Measured properties

Q: What Néel temperature has been measured for TbMo6Se8 (Chevrel phase)?
A: 1.03 K.

Q: What Néel temperature has been measured for FeCl2 (R-3m, CdCl2 type)?
A: 23.6 K.

Task: give the experimental result for UCu3.1Ga1.9 (P6/mmm, CaCu5 type).
Answer: Néel temperature 9.4 K

Q: What Néel temperature has been measured for Pr2CuO4 (Cu sublattice ordering, approximate)?
A: 280 K.

Q: What Néel temperature has been measured for CdCr2Se4 (monoclinic, NiAs-related, metastable form quenched from high pressure)?
A: 55 K.

Task: give the experimental result for Ho (antiferromagnetic (helical or modulated) to paramagnetic transition).
Answer: Néel temperature 133 K

Q: What Néel temperature has been measured for Cr0.997Al0.003?
A: 300 K.

Q: What Néel temperature has been measured for CrI3 (film, bilayer, antiferromagnetic interlayer coupling)?
A: 40 K.